Laboratory data

formula, source, unit cell
"Fe3O4 (Fd-3m, magnetite, spinel, 299 K)", lab-measured, a = 8.38 Å